Reported measurements

## Cr (Im-3m, bcc, adiabatic, 77 K)
Experimental results
elastic constant C11: 391 GPa